formula, source, unit cell
Tl2GeTe5 (tetragonal), measured, "a = 8.243 Å, c = 14.917 Å"
Cd3N2 (cubic), measured, a = 10.811 Å
"CrO1.9F0.1 (P42/mnm, rutile)", measured, "a = 4.436 Å, c = 2.921 Å"
Hg4Cl2O2 (monoclinic), measured, "a = 19.53 Å, b = 5.92 Å, c = 9.45 Å"
"Nb3.16Ge (Pm-3n, film, A15, CVD film)", measured, a = 5.156 Å
CaBe2(PO4)2 (hurlbutite), measured, "a = 8.299 Å, b = 8.782 Å, c = 7.798 Å"
"Cd0.2Fe1.8SnS4 (Fd-3m, spinel)", measured, a = 10.39 Å
"RbCaF3 (Pm-3m, cubic perovskite)", measured, a = 4.45 Å
"Mn2TiO4 (Fd-3m, spinel)", measured, a = 8.674 Å
LiMnPO4 (olivine), measured, "a = 4.74 Å, b = 10.46 Å, c = 6.1 Å"
Mg(ClO4)2(H2O)6 (H4_11 (Mg(ClO4)2(H2O)6 type)), measured, "a = 7.76 Å, b = 13.46 Å, c = 5.26 Å"
"La0.5Ag0.5Fe12O19 (P63/mmc, magnetoplumbite, along a, 298 K)", measured, a = 5.85 Å
K3Al2Si3O10Cl (P-421m), measured, "a = 9.755 Å, c = 6.488 Å"
CaSnO3 (E2_1 (perovskite type)), measured, a = 3.93 Å
"LiAlB14 (orthorhombic, 300 K)", measured, "a = 5.847 Å, b = 8.143 Å, c = 10.354 Å"
"Mg3B7O13Cl (F-43c, β-boracite (cubic), high-temperature phase, stable above 260 C)", measured, a = 12.1 Å
Ba2Co2Fe12O22 (Y-type), measured, "a = 5.88 Å, c = 43.5 Å"
"CsZnMnF6 (Fd-3m, RbNiCrF6 type)", measured, a = 10.4 Å
"SmSI (SmSI type, monoclinic, B2/m setting)", measured, "a = 7.86 Å, b = 11.23 Å, c = 4.53 Å"
"Hg2I2 (I4/mmm, calomel type (D3_1))", measured, "a = 4.92 Å, c = 11.61 Å"
"Al65Cu15Rh20 (decagonal quasicrystal, period along tenfold axis, rounded, along c)", measured, c = 4 Å
"Ce2O2S (P-3m1, Ce2O2S type)", measured, "a = 4.01 Å, c = 6.83 Å"
Ca(Co0.5Re0.5)O3 (orthorhombic), measured, "a = 5.46 Å, b = 7.71 Å, c = 5.58 Å"
"BaTiO3 (P4mm, tetragonal perovskite, 299 K)", measured, "a = 3.993 Å, c = 4.039 Å"